Measured properties

Experiment gives TiO2 (P42/mnm, rutile, at 1 MHz, in the basal plane, 298 K) a static permittivity of 86.

Experiment gives SiO2 (quartz, clamped, along plate thickness) a static permittivity of 4.5.

Experiments find that LiI has a static permittivity of 17.

Experiment gives MoO3 (average over directions, 300 K) a static permittivity of 20.

Experiment gives SiO2 (α-quartz, in the basal plane) a static permittivity of 4.5.

Experiment gives ZrO2 (film, approximate value, reactively deposited film) a static permittivity of 12.

Experiment gives LiF (10^2-10^7 Hz, 298 K) a static permittivity of 9.

Experiment gives LiNbO3 (trigonal (3m), clamped, in the basal plane) a static permittivity of 44.